Values from experiment

compound, source, diffusion prefactor D0 [cm²/s]
"Al0.978Mg0.022 (interdiffusion, for Mg, 668 to 808 K)", measured, 13.8
"Tl (alpha, for Au, in the basal plane, 380 to 490 K)", measured, 0.00053
"Fe0.9Si0.1 (polycrystal, α, paramagnetic range, for Fe, 1005 to 1178 K)", measured, 0.25
"Zr (P63/mmc, α (hcp), for T)", measured, 0.0015
"Si (average D, concentration dependence neglected, for Sb, 1368 to 1653 K)", measured, 5.6
"U0.11Zr0.89 (polycrystal, for U, 1173 to 1338 K)", measured, 0.00075
"Al2O3 (paired with activation energy 461 kJ/mol, for O)", measured, 2
NbC (for Nb), measured, 0.11